Researchers measured Sn (333 K) and found that its resistivity is 13.7 μΩ cm.

Researchers measured Mo2C (293 K) and found that its resistivity is 133 μΩ cm.

When Ni0.25Pt3O4 (conductivity, 298 K) is measured, the resistivity is 333.3 μΩ cm.

When Ag0.855Cd0.145 (electrical conductivity) is measured, the resistivity is 5 μΩ cm.

Researchers measured Cu (800 K) and found that its resistivity is 5.26 μΩ cm.

When NbCoSb (F-43m, polycrystal, 6e+21 carriers per cm³, half-Heusler, hot pressed at 1000 C, 94% dense, 298 K) is measured, the resistivity is 285 μΩ cm.

Researchers measured IrO2 (film, polycrystalline, pulsed laser deposited at 440-550 C, mean value, 298 K) and found that its resistivity is 42 μΩ cm.

When Cu0.48Ni0.51Fe0.01 (300 K) is measured, the resistivity is 48 μΩ cm.

When Hg (solid, 73 K) is measured, the resistivity is 5.38 μΩ cm.

Researchers measured W (bcc) and found that its resistivity is 5.48 μΩ cm.

When Cu0.854Zn0.146 (85 wt% Cu, 100 K) is measured, the resistivity is 2.93 μΩ cm.

When Ag (99.98% pure, 293 K) is measured, the resistivity is 1.64 μΩ cm.

Researchers measured CoFeNiPt (Fm-3m, polycrystal, fcc, annealed at 800 C for 4 days) and found that its resistivity is 21.2 μΩ cm.

Researchers measured Au (bulk value) and found that its resistivity is 2.35 μΩ cm.

When Ga (Cmce, α-Ga) is measured, the resistivity is 13.6 μΩ cm.

Researchers measured Be (ideal, residual resistivity subtracted, 80 K) and found that its resistivity is 0.0389 μΩ cm.

Researchers measured Mo (80 K) and found that its resistivity is 0.482 μΩ cm.

Researchers measured W (1073 K) and found that its resistivity is 26 μΩ cm.

When NbC0.908 (ceramic, pressed and sintered powder, 298 K) is measured, the resistivity is 89.8 μΩ cm.

When Na (bcc, 77 K) is measured, the resistivity is 0.8 μΩ cm.

When Pb (373 K) is measured, the resistivity is 27.02 μΩ cm.

When Ag (approximate value, 293 K) is measured, the resistivity is 1.6 μΩ cm.

Researchers measured Cu (polycrystal, electrodeposited foil, typical) and found that its resistivity is 1.77 μΩ cm.

Researchers measured Cs (conductivity, solid, 194.9 K) and found that its resistivity is 12.8 μΩ cm.

Researchers measured Ta (bcc, 273 K) and found that its resistivity is 13.6 μΩ cm.

When Pt0.7976Ir0.2024 (298 K) is measured, the resistivity is 29.5 μΩ cm.

Researchers measured Ti0.898Sn0.102 (polycrystal, quenched from 1300 C, 77.3 K) and found that its resistivity is 150 μΩ cm.

Researchers measured Al (fcc, 293 K) and found that its resistivity is 2.69 μΩ cm.

When Zn (defect contribution subtracted, 298 K) is measured, the resistivity is 5.92 μΩ cm.

Researchers measured Ca and found that its resistivity is 3.54 μΩ cm.

When Ru (hexagonal) is measured, the resistivity is 6.71 μΩ cm.

When Na is measured, the resistivity is 4.29 μΩ cm.